Measured properties

Researchers measured LaCo4B (K1, 6 K) and found that its magnetic anisotropy constant is 0.65 MJ/m³.